formula	transition pressure (measured) [GPa]
Si (Imma, to simple hexagonal, on pressure increase, 298 K)	15.6
Bi (I, to Bi II)	2.549
ZrSiSe (P4/nmm, tetragonal P4/nmm, to orthorhombic Pmn21, onset, incomplete at 45.4 GPa, 298 K)	13.5
Mg0.10Fe0.90O (Fm-3m, B1, to rhombohedral phase, non-hydrostatic compression, 298 K)	16
SnBr2I2 (to amorphous and metallic, approximate)	20
Zr (kink in shock Hugoniot, second-order electronic transition, not structural, shock-heated)	53
TlNO3 (between phases I and II, 473.9 K)	0.6865
KSCN (between modifications I and II, 481.5 K)	0.3923
GaAs (F-43m, zincblende, to orthorhombic GaAs-II)	17.2
PbTe (to metallic state)	12
Cs (γ (tI4), to δ)	10
KNO3 (III, to IV, 487.7 K)	0.88
MnF2 (P42/mnm, rutile)	1.5
KBr (I, to KBr II, 298 K)	1.74
Cs (Fm-3m, fcc (Cs II), to fcc Cs III, isostructural)	4.2
CeSb (Fm-3m, NaCl type, to tP2-MnHg type, 298 K)	10